Experimental results

Task: give the experimental result for Ni2MnAl (Pm-3m, B2, approximate, quenched from above B2/L21 transition).
Answer: Néel temperature 300 K

Task: give the experimental result for Li3Ni2SbO6.
Answer: Néel temperature 14 K

Task: give the experimental result for DyCo2Si2.
Answer: Néel temperature 20 K

Q: What Néel temperature has been measured for Dy3Al5O12 (Ia-3d, garnet)?
A: 2.5 K.

Task: give the experimental result for NaFeAs (approximate).
Answer: Néel temperature 40 K

Q: What Néel temperature has been measured for Ir2MnGa (L21, approximate)?
A: 65 K.

Task: give the experimental result for ErOOH (P21/m, powder, monoclinic).
Answer: Néel temperature 4.1 K

Task: give the experimental result for CsBaFe3F12.
Answer: Néel temperature 55 K

Q: What Néel temperature has been measured for Mn3.17Pt0.83?
A: 430 K.

Task: give the experimental result for EuHfO3 (Pnma, perovskite).
Answer: Néel temperature 3.9 K

Q: What Néel temperature has been measured for La0.9Ce0.1Fe12B6 (R-3m, rhombohedral)?
A: 35 K.

Q: What Néel temperature has been measured for EuNi2Ge2?
A: 30 K.

Q: What Néel temperature has been measured for MnRhAs?
A: 229 K.

Task: give the experimental result for TbFeO3 (Pnma, ordering of Tb sublattice).
Answer: Néel temperature 8.3 K

Q: What Néel temperature has been measured for CePt2 (Fd-3m, MgCu2 type)?
A: 1.6 K.

Task: give the experimental result for Gd2CuO4 (I4/mmm, Cu sublattice ordering, for Cu).
Answer: Néel temperature 280 K

Q: What Néel temperature has been measured for UN1.73 (magnetic ordering)?
A: 33 K.

Q: What Néel temperature has been measured for YbAlO3 (perovskite, approximate value)?
A: 0.8 K.

Task: give the experimental result for FePO4 (bulk crystalline).
Answer: Néel temperature 25 K

Q: What Néel temperature has been measured for FeF3?
A: 362 K.

Task: give the experimental result for PrBa2Cu3O6.92 (orthorhombic, Pr sublattice ordering).
Answer: Néel temperature 17 K

Q: What Néel temperature has been measured for LaMnPO?
A: 375 K.

Q: What Néel temperature has been measured for Yb2Cu2O5 (Pna21, Ho2Cu2O5 type)?
A: 15 K.

Q: What Néel temperature has been measured for Nd0.5Ca0.5MnO3 (Pnma, orthorhombic perovskite, approximate, field cooled at 5 T, charge ordering near 250 K)?
A: 160 K.